Laboratory data

formula & method & bond length [Å] \\
\hline
Rh (Fm-3m, fcc, for Rh-Rh) & experiment & 2.7 \\
Mg2P2O7 (P21/c, α, mean over six-coordinated metal site, for Mg-O, 298 K) & experiment & 2.1 \\
TeF4 (P212121, shortest terminal Te-F bond, for Te-F) & experiment & 1.8 \\
AgI (ZnS type (4:4 coordination), for Ag-I) & experiment & 2.8 \\
AuI (zigzag chain structure, for Au-I) & experiment & 2.6 \\
SiO2 (I-42d, β-cristobalite, for Si-O) & experiment & 1.6 \\
Na2Si2O5 (β, mean, bridging O (Si-O-Si), for Si-O) & experiment & 1.6 \\
RuSe2 (Pa-3, pyrite, for Ru-Se) & experiment & 2.5 \\
Si (deduced from lattice constant, for Si-Si) & experiment & 2.4 \\
RhSb (Pnma, MnP type, for Rh-Sb) & experiment & 2.7 \\
BiBr3 (β, AlCl3 type, phase stable above 158 C, for Bi-Br) & experiment & 2.8 \\
Li3N (P6/mmm, Li(1)-N, two-coordinate Li, along c, for Li-N) & experiment & 1.9 \\
La0.7Sr0.3Mn0.9Co0.1O3 (R-3c, for Mn-O, 298 K) & experiment & 2 \\
Bi1.3Sb0.7Ni9S8 (P4/mmm, hauchecornite, for Bi-Ni) & experiment & 2.7 \\
Nd4Re2O11 (P42/n, shortest Nd(1)-O distance, for Nd-O) & experiment & 2.3 \\
BeO (P63mc, wurtzite, single bond along c, for Be-O, along c) & experiment & 1.6 \\
In2Mo15Se19 (R-3c, shortest Mo-Se distance, for Mo-Se) & experiment & 2.5 \\
ThNi (Pnma, ThNi type, for Th-Ni) & experiment & 2.7 \\
Cs8Mo30Se32 (R-3, within Mo(5) triangle, for Mo-Mo) & experiment & 2.7 \\
Na2O (for Na-O) & experiment & 2.4 \\
Se (β-Se (monoclinic Se8), for Se-Se) & experiment & 2.3 \\
Eu2(OH)4SO4 (C2/m, powder, shortest of several distances, for Eu-O) & experiment & 2.4 \\
Hg3Se2Cl2 (I213, cubic, for Hg-Se) & experiment & 2.5 \\
Si3N4 (hexagonal, for Si-N) & experiment & 1.7 \\